Q: What size of the valence band offset has been measured for CdTe (with InSb, InSb's edge is higher)?
A: 0.87 eV.

Task: give the experimental result for CdTe ((100) face, ZnSe on CdTe(100), with ZnSe).
Answer: size of the valence band offset 0.2 eV

Q: What size of the valence band offset has been measured for Ge (with ZnSe, Ge's edge is higher)?
A: 1.52 eV.

Task: give the experimental result for CuInSe2 ((011) face, chalcopyrite, interface reacted above 490 K, CuxS interlayer formed, with CdS).
Answer: size of the valence band offset 0.3 eV